Measured properties

Q: What thermal conductivity has been measured for Li (250 K)?
A: 87 W/(m K).

Task: give the experimental result for VB2 (hexagonal).
Answer: thermal conductivity 42 W/(m K)